Values from experiment

| formula | activation energy of diffusion [kcal/mol], experimental |
|---|---|
| UO2 (polycrystal, for Np, 1473 to 1773 K) | 109 |
| Mg2SiO4 (forsterite, for O) | 77 |
| Zn (for Zn, along c) | 21.8 |
| CaAl2Si2O8 (anorthite, anhydrous, gas exchange, for O) | 56.3 |
| Ni (above Curie point, for D, 623 to 873 K) | 8.9 |
| ZnFe2O4 (self-diffusion, for Fe, 1023 to 1573 K) | 82 |
| C (graphite, self-diffusion, average of experimental values, for C) | 160 |
| TaC (for W, 2403 to 2573 K) | 142 |
| Ni0.77Mo0.23 (polycrystal, for Mo, 1373 to 1573 K) | 49.5 |
| Tl2Se (pseudo-hexagonal, for Tl, 423 to 573 K) | 14.1 |
| Cu (for Ag) | 47 |
| Ni (polycrystal, for V, 1073 to 1573 K) | 66.5 |
| Zn (for Zn) | 23.9 |
| Cu (for Co, 974 to 1350 K) | 54.1 |
| PbSe (undoped, for Pb) | 19 |
| Zr (α, mean including Zircaloy samples, no significant difference, for H, 548 to 973 K) | 10.65 |